K₂CsSb
Gap: 1.0 eV

K₂FeGe₃Se₈
Gap: 1.95 eV

K₂BaSnS₄
Gap: 3.09 eV

Hg₃K
Gap: 0 eV